Another example is SiC (α), with a band gap of about 3.0 eV. The band gap of lanthanum carbide is 0 eV, as it is metallic.